[measured] Ni3S2 (β): melting point = 1063 K
[measured] CO2 (solid, triple point at 518 kPa): melting point = 216.57 K
[measured] MgAl2O4 (solid-liquid boundary of heat capacity table): melting point = 2408 K
[measured] Al2O3 (corundum): melting point = 2326 K